Measured properties

compound	density (experimental) [g/cm³]
KI (theoretical density)	3.13
Ti (α, hexagonal, 293 K)	4.505
TiO2 (P42/mnm, ceramic, rutile, guideline value, technical ceramic)	4.26
Al2O3 (R-3c, ceramic, corundum, about 0.5% porosity, under 1% MgO)	3.96